Researchers measured C0.6H0.4 (amorphous, film, a-C:H, rf-PECVD) and found that its microindentation hardness is 3000 kgf/mm².
Researchers measured YB6 (ceramic, dense samples, load 50 g) and found that its microindentation hardness is 3264 kgf/mm².
Researchers measured MgO ((100) face, indentation edge parallel to <100>, 298 K) and found that its microindentation hardness is 775 kgf/mm².
Researchers measured Ta3B2 (P4/mbm, D5a, tetragonal, 50 g load) and found that its microindentation hardness is 2770 kgf/mm².
When Hf (60 g load, iodide-process metal) is measured, the microindentation hardness is 206 kgf/mm².
When Al2O3 (film, 1373 K) is measured, the microindentation hardness is 300 kgf/mm².
Researchers measured Y2O3 (film, deposited at 120 °C, grain size 3.2 um, 298 K) and found that its microindentation hardness is 384 kgf/mm².
Researchers measured WSi2 (50 g load) and found that its microindentation hardness is 1260 kgf/mm².
When Si3N4 (α) is measured, the microindentation hardness is 3340 kgf/mm².
Researchers measured Cu0.950Sn0.050 (film, electrodeposited, 9.0 wt% Sn) and found that its microindentation hardness is 201 kgf/mm².
Researchers measured Cu (film, deposited at 180 °C, 298 K) and found that its microindentation hardness is 170 kgf/mm².
Researchers measured TiO2 (P42/mnm, rutile, natural mineral, mean value) and found that its microindentation hardness is 1139 kgf/mm².
When Al2O3 (R-3c, α, corundum, on plane parallel to optic axis) is measured, the microindentation hardness is 2140 kgf/mm².
When C (Fd-3m, diamond, 298 K) is measured, the microindentation hardness is 8400 kgf/mm².
Researchers measured ZrC (polycrystal, as-cast alloy, varies over homogeneity range) and found that its microindentation hardness is 2150 kgf/mm².
When Cr2N (load 50 g) is measured, the microindentation hardness is 1571 kgf/mm².